Reported measurements

composition, source, unit cell
"LiYSiO4 (olivine-like, NaY(SiO4) type)", experimental, "a = 4.94 Å, b = 10.68 Å, c = 6.29 Å"
"CaI2 (P-3m1, CdI2 type)", experimental, c = 6.96 Å
Dy3NiGe2 (La3NiGe2 type), experimental, "a = 11.272 Å, b = 4.207 Å, c = 11.218 Å"
Co3W10C4 (hexagonal), experimental, "a = 7.848 Å, c = 7.848 Å"
Co2NbGa (298 K), experimental, a = 5.95 Å
Al13Fe4 (λ), experimental, "a = 15.492 Å, b = 8.078 Å, c = 12.471 Å"
"ZnMn2O4 (I41/amd, hetaerolite)", experimental, "a = 5.72 Å, c = 9.24 Å"
"Ba2CuO3 (orthorhombic, oriented secondary phase in epitaxial RBa2Cu3O7 film)", experimental, c = 12.92 Å
Cd(OH)Br (α-Cu(OH)Cl type), experimental, "a = 6.434 Å, b = 7.327 Å, c = 6.502 Å"
"MnF2 (P42/mnm, rutile, 295 K)", experimental, "a = 4.874 Å, c = 3.31 Å"
BiVO4 (clinobisvanite), experimental, "a = 5.186 Å, b = 11.708 Å, c = 5.1 Å"
"PbMn0.2Nb0.2Ti0.6O3 (ceramic, tetragonal perovskite)", experimental, "a = 3.953 Å, c = 4.115 Å"
"BaFe12O19 (P63/mmc, ceramic, hexagonal, 298 K)", experimental, "a = 5.889 Å, c = 23.199 Å"
"CeC2 (I4/mmm, C11)", experimental, "a = 3.88 Å, c = 6.49 Å"
CaAl2Si2O8 (anorthite), experimental, "a = 8.177 Å, b = 12.877 Å, c = 7.085 Å"
"SmNi4B (P6/mmm, 298 K)", experimental, a = 5.027 Å
"Mn (δ, bcc)", experimental, a = 3.09 Å
EuBa2Cu3O7 (nominal O7), experimental, c = 11.704 Å
(NH4)3CoCl5 (powder), experimental, "a = 8.714 Å, b = 9.914 Å, c = 12.669 Å"
KHoP4O12 (α), experimental, "a = 7.19 Å, b = 8.3 Å, c = 7.87 Å"
"Sm0.7Zr0.3Fe10Si2 (I4/mmm, powder, ThMn12 type, nominal composition)", experimental, "a = 8.407 Å, c = 4.748 Å"
"KNO3 (aragonite type, axes in printed order, longest first, not the Pnma setting)", experimental, "b = 6.426 Å, c = 5.418 Å"
"CeSF (P4/nmm, PbClF type)", experimental, "a = 4.01 Å, c = 6.95 Å"
NiRh2O4 (distorted spinel), experimental, "a = 8.36 Å, c = 8.67 Å"